Reported measurements

EuO (Fm-3m, NaCl type, 298 K) by measurement -> unit cell a = 5.14 Å
TbB6 (Pm-3m, cubic) by measurement -> unit cell a = 4.11 Å
MnF2 (P42/mnm, powder, rutile, 483 K) by measurement -> unit cell a = 4.877 Å, c = 3.319 Å
NbB2 (P6/mmm, hexagonal) by measurement -> unit cell a = 3.111 Å